Experimental results

Q: What linear thermal expansion coefficient has been measured for LaF3 (hexagonal, along a)?
A: 15.8 10⁻⁶/K.

Task: give the experimental result for Si3N4 (amorphous, film, plasma-deposited, film under intrinsic stress).
Answer: linear thermal expansion coefficient 4 10⁻⁶/K

Q: What linear thermal expansion coefficient has been measured for ZrO2?
A: 9.7 10⁻⁶/K.

Q: What linear thermal expansion coefficient has been measured for Si (Fd-3m, diamond structure, 120 K)?
A: -0.04 10⁻⁶/K.